{"formula": "Al6Si2O13", "source": "experimental", "melting point [°C]": 1810}